{"formula": "CuInS2", "source": "measured", "Debye temperature [K]": 264}
{"formula": "Al (high-temperature harmonic value, from entropy corrected to fixed volume, calorimetric)", "source": "measured", "Debye temperature [K]": 408}
{"formula": "Mo (cubic, elastic, 0 K)", "source": "measured", "Debye temperature [K]": 474.53}
{"formula": "Cd (polycrystal, from room-temperature elastic constants, elastic, 298 K)", "source": "measured", "Debye temperature [K]": 168}
{"formula": "LaCl3 (from heat capacity at low temperature, calorimetric)", "source": "measured", "Debye temperature [K]": 118.7}
{"formula": "NbC0.86 (calorimetric)", "source": "measured", "Debye temperature [K]": 542}
{"formula": "KCl (elastic, 500 K)", "source": "measured", "Debye temperature [K]": 218}
{"formula": "CrB2 (low temperature, acoustic modes only convention, calorimetric)", "source": "measured", "Debye temperature [K]": 570}
{"formula": "Si (fitted to heat capacity near half the Dulong-Petit value, calorimetric)", "source": "measured", "Debye temperature [K]": 625}
{"formula": "Gd (α, calorimetric, 0 K)", "source": "measured", "Debye temperature [K]": 169}
{"formula": "EuF2 (Fm-3m, CaF2 type, diffraction, 298 K)", "source": "measured", "Debye temperature [K]": 243}
{"formula": "Fe (Im-3m, α, from Mössbauer recoilless fraction)", "source": "measured", "Debye temperature [K]": 400}
{"formula": "C (Fd-3m, diamond)", "source": "measured", "Debye temperature [K]": 1890}
{"formula": "Mg (Gruneisen theta from resistivity, resistivity)", "source": "measured", "Debye temperature [K]": 340}
{"formula": "RbCl (low-temperature limit, near 0 K, calorimetric)", "source": "measured", "Debye temperature [K]": 165}
{"formula": "Fe30Co60Zr10 (amorphous, calorimetric)", "source": "measured", "Debye temperature [K]": 287}